Reported measurements

[measured] CoSi2 (film, co-deposited on SiGe, annealed at 500 C, for Co-Si, 298 K): bond length = 2.3 Å
[measured] ZnSe (for Zn-Se): bond length = 2.5 Å